Q: What refractive index has been measured for CaWO4 (at 589 nm, scheelite)?
A: 1.918.

Q: What refractive index has been measured for K0.95Li0.05Ta0.4Nb0.6O3 (at 633 nm, tetragonal, along c, 298 K)?
A: 2.237.

Q: What refractive index has been measured for SiO2 (amorphous, at 230.21 nm, 744 K)?
A: 1.5291.

Q: What refractive index has been measured for CaSiO3 (at 589 nm, parawollastonite (wollastonite-2M), middle principal value)?
A: 1.63.

Task: give the experimental result for HIO3 (at 532 nm, greatest principal value, 293 K).
Answer: refractive index 2.012

Q: What refractive index has been measured for SiO2 (at 589 nm, quartz, hexagonal (called α in source), high-temperature form, least principal value)?
A: 1.53.

Q: What refractive index has been measured for InSb (F-43m, at 10600 nm, zincblende)?
A: 3.955.

Task: give the experimental result for Mg3(PO4)2 (at 589 nm, farringtonite, least principal value).
Answer: refractive index 1.54